Experimental results

Al (from low-temperature specific heat, calorimetric) | measured | Debye temperature 426 K
H2O (P63/mmc, ice Ih, approximate, from lowest-temperature T^3 heat capacity, calorimetric) | measured | Debye temperature 226 K
Fe (Im-3m, α, low-temperature limit, calorimetric) | measured | Debye temperature 463 K
Tb (P63/mmc, α, hcp) | measured | Debye temperature 173 K
As (low-temperature limit, calorimetric) | measured | Debye temperature 282 K
In (f.c.t., 0 K) | measured | Debye temperature 109 K
Sc3In (elastic) | measured | Debye temperature 343 K
Cu (calorimetric) | measured | Debye temperature 347 K
Pb (from Debye-Waller factor, anharmonic terms fitted separately, diffraction) | measured | Debye temperature 83 K
Al (elastic) | measured | Debye temperature 413 K
EuF2 (Fm-3m, fluorite, from Hill average velocities, elastic, 300 K) | measured | Debye temperature 287 K
Ce0.75Fe3CoSb12 (Im-3, skutterudite, over 95% dense, elastic, 298 K) | measured | Debye temperature 312 K
(La0.925Ba0.075)2CuO4 (calorimetric) | measured | Debye temperature 360 K
Mg0.6Fe1.4SiO4 (Fd-3m, spinel (γ), mean over 350-700 K, from heat capacity, calorimetric, 350 to 700 K) | measured | Debye temperature 821 K
BaIrO3 (3C, low-temperature specific heat, calorimetric) | measured | Debye temperature 335 K
NbN0.84 (calorimetric) | measured | Debye temperature 331 K
TiO2 (elastic, 298 K) | measured | Debye temperature 781 K
Ru (from fit below 22 K, calorimetric) | measured | Debye temperature 505 K
Sn (from heat capacity at moderate temperatures, calorimetric) | measured | Debye temperature 165 K
Dy (from specific heat at T near half the Debye temperature, calorimetric) | measured | Debye temperature 155 K
Gd0.7Ca0.3MnO3 (Pnma, ceramic, orthorhombic perovskite, calorimetric) | measured | Debye temperature 545 K
Rh (0 K) | measured | Debye temperature 480 K
MgSiO3 (ilmenite, from room-temperature elastic moduli, elastic, 298 K) | measured | Debye temperature 943 K
Rb (Im-3m, bcc, low-temperature value) | measured | Debye temperature 56 K